{"formula": "CeAl3(PO4)2(OH)6 (at 589 nm, florencite, natural mineral, mixed rare earths, in the basal plane)", "source": "measured", "refractive index": 1.68}
{"formula": "CsV(SO4)2(H2O)12 (at 589 nm)", "source": "measured", "refractive index": 1.478}
{"formula": "ZnS (at 589.3 nm, 300 K)", "source": "measured", "refractive index": 2.368}
{"formula": "PbMoO4 (wulfenite, red light, mean value, along c)", "source": "measured", "refractive index": 2.304}
{"formula": "Ba(UO2)4(PO4)2(OH)4(H2O)8 (Cmcm, at 589 nm, bergenite, greatest principal value)", "source": "measured", "refractive index": 1.695}
{"formula": "MgCO3(H2O)5 (at 589 nm, middle principal value)", "source": "measured", "refractive index": 1.469}
{"formula": "Fe5(OH)2(SO4)6(H2O)20 (at 589 nm, greatest principal value)", "source": "measured", "refractive index": 1.597}
{"formula": "Si", "source": "measured", "refractive index": 3.415}
{"formula": "La3Ga5SiO14 (at 589 nm, langasite, in the basal plane, 298 K)", "source": "measured", "refractive index": 1.909}
{"formula": "CdO (at 670.8 nm, 298 K)", "source": "measured", "refractive index": 2.49}
{"formula": "NH4ClO4 (at 589 nm, solid, least principal value)", "source": "measured", "refractive index": 1.479}
{"formula": "Ba(UO2)2(PO4)2(H2O)6 (at 589 nm, uranocircite, biaxial sample, least principal value)", "source": "measured", "refractive index": 1.61}
{"formula": "Zr(NH4)3F7 (at 589 nm, 298 K)", "source": "measured", "refractive index": 1.433}
{"formula": "K2S2O8 (at 589 nm, triclinic, greatest principal value, 298 K)", "source": "measured", "refractive index": 1.566}
{"formula": "Na4Ca4Si6O18 (at 589 nm, combeite, in the basal plane)", "source": "measured", "refractive index": 1.598}
{"formula": "CaCO3 (at 633 nm, calcite, along c)", "source": "measured", "refractive index": 1.4852}
{"formula": "Zn2AsO4OH (P-1, at 589 nm, paradamite, greatest principal value)", "source": "measured", "refractive index": 1.78}
{"formula": "ZnO (at 598 nm, bulk)", "source": "measured", "refractive index": 1.996}
{"formula": "Si (at 20000 nm)", "source": "measured", "refractive index": 3.4204}
{"formula": "LiNbO3 (at 632.82 nm, congruent composition, absolute index (relative to vacuum), in the basal plane, 293 K)", "source": "measured", "refractive index": 2.2865}
{"formula": "KBr (at 7000 nm)", "source": "measured", "refractive index": 1.53}
{"formula": "K2Mg(SO4)2(H2O)4 (at 589 nm, leonite, biaxial crystal)", "source": "measured", "refractive index": 1.483}
{"formula": "TiO2 (I41/amd, at 436 nm, anatase, along c, 298 K)", "source": "measured", "refractive index": 2.6576}
{"formula": "LiNbO3 (at 404.6 nm, in the basal plane)", "source": "measured", "refractive index": 2.4317}